formula & method & refractive index \\
\hline
ZnS (at 10600 nm) & experiment & 2.2 \\
Cu2(AsO4)(OH) (at 589 nm, olivenite, Cornish specimen, least principal value) & experiment & 1.747 \\
Ca4Si2O6(OH)2(CO3) (at 589 nm, fukalite, least principal value) & experiment & 1.59 \\
SiO2 (amorphous, at 434 nm) & experiment & 1.4668 \\
Na4CaSi3O9 (at 589 nm, isometric) & experiment & 1.571 \\
CsBr (film, infrared) & experiment & 1.66 \\
CsI (film, at 500 nm) & experiment & 1.7 \\
KHSO4 (at 589 nm, mercallite, least principal value) & experiment & 1.445 \\
ZrO2 (film, evaporated film) & experiment & 2.1 \\
Mg3(OH)4Si2O5 (at 589 nm, greatest principal value) & experiment & 1.555 \\
Al23O27N5 (at 1030 nm, ALON) & experiment & 1.776 \\
Mn4Mg(AsO4)2(OH)4(H2O)4 (at 589 nm, akrochordite, least principal value) & experiment & 1.672 \\
MgAl2O4 (at 589 nm, spinel) & experiment & 1.723 \\
BN (hexagonal, about 540-590 nm where possible, in the basal plane) & experiment & 2.2 \\
Au (film, at 1000 nm, thin film deposited in vacuum) & experiment & 0.179 \\
Mg2(PO4)F (at 589 nm, wagnerite, least principal value) & experiment & 1.568 \\
CaWO4 (I41/a, at 475 nm, scheelite, along c) & experiment & 1.9525 \\
Au (at 563.18 nm) & experiment & 0.24 \\
KCl (film, representative value for 1-8 um) & experiment & 1.48 \\
Al2O3 (R-3c, at 589 nm, corundum, ruby, Cr-doped) & experiment & 1.76 \\
Na4SiO4 (at 589 nm, least principal value) & experiment & 1.524 \\
SiO2 (amorphous, fibre core) & experiment & 1.458 \\
Mn2(OH)3Cl (Pnma, at 589 nm, kempite, least principal value) & experiment & 1.684 \\
Au (at 2000 nm) & experiment & 0.85 \\
Al2O3 (at 5580 nm, sapphire) & experiment & 1.59 \\
(NH4)2Cd2(SO4)3 (at 589 nm) & experiment & 1.606 \\
KI (at 20000 nm, 293 K) & experiment & 1.5964 \\
Lu2SiO5 (doped with 0.22% Ce) & experiment & 1.82 \\
Ca2H2Si2O7(H2O) (Fdd2, at 589 nm, suolunite, greatest principal value) & experiment & 1.623 \\
NaBeSi3O7(OH) (at 656 nm, eudidymite, greatest principal value) & experiment & 1.5497 \\
BaAl12O19 (at 589 nm, hexagonal, in the basal plane) & experiment & 1.702 \\
In (film, at 600 nm, 295 K) & experiment & 0.795 \\